[experimental] Fe (polycrystal, δ, for Fe): diffusion prefactor D0 = 6.8 cm²/s
[experimental] Si (low impurity concentration, for Sb, along [111]): diffusion prefactor D0 = 12.9 cm²/s
[experimental] Si (for As): diffusion prefactor D0 = 22.9 cm²/s
[experimental] Ni (below 1 at% Mg, for Mg): diffusion prefactor D0 = 0.44 cm²/s
[experimental] PbS (for Cu, 423 to 723 K): diffusion prefactor D0 = 0.00046 cm²/s
[experimental] Pr (for Co, 880 to 1040 K): diffusion prefactor D0 = 0.047 cm²/s
[experimental] Zr (polycrystal, β, for Cr, 1173 to 1473 K): diffusion prefactor D0 = 0.00417 cm²/s
[experimental] Mo (interdiffusion, for Nb, 2073 to 2438 K): diffusion prefactor D0 = 1000 cm²/s
[experimental] Fe2O3 (for Fe, 1173 to 1573 K): diffusion prefactor D0 = 400000 cm²/s
[experimental] MgO (for O, 1533 to 1723 K): diffusion prefactor D0 = 0.99 cm²/s
[experimental] Cr0.2Ni0.8 (polycrystal, for Cr, 1373 to 1543 K): diffusion prefactor D0 = 1.9 cm²/s
[experimental] Mg2SiO4 (MgSiO3 buffered, for Mg, along [001], 1373 to 1723 K): diffusion prefactor D0 = 0.18 cm²/s
[experimental] Ag (polycrystal, volume diffusion, high temperatures above about 700 C, for Ag): diffusion prefactor D0 = 0.895 cm²/s
[experimental] Zr0.85Ca0.15O1.85 (for Zr): diffusion prefactor D0 = 0.035 cm²/s
[experimental] Fe2O3 (polycrystal, α, for O, 1443 to 1523 K): diffusion prefactor D0 = 1e+11 cm²/s
[experimental] GaAs (F-43m, zincblende, surface alloying, for Se): diffusion prefactor D0 = 3000 cm²/s
[experimental] V0.995Zr0.005 (polycrystal, for Zr, 1578 to 1888 K): diffusion prefactor D0 = 115 cm²/s
[experimental] Ti0.92Mn0.08 (β, for Mn, 1103 to 1463 K): diffusion prefactor D0 = 0.001 cm²/s
[experimental] Fe (α, paramagnetic-state value, magnetic effect separated, for Cr): diffusion prefactor D0 = 37.3 cm²/s
[experimental] Sb (trigonal, for Sb, in the basal plane, 773 to 903 K): diffusion prefactor D0 = 0.1 cm²/s
[experimental] Ge (for H): diffusion prefactor D0 = 0.00272 cm²/s
[experimental] KCl (low-temperature region, approximate, for Kr, 448 to 523 K): diffusion prefactor D0 = 8e-05 cm²/s
[experimental] W (for C, 1773 to 2073 K): diffusion prefactor D0 = 0.00345 cm²/s
[experimental] Zr (α, mean including Zircaloy samples, no significant difference, for H, 548 to 973 K): diffusion prefactor D0 = 0.007 cm²/s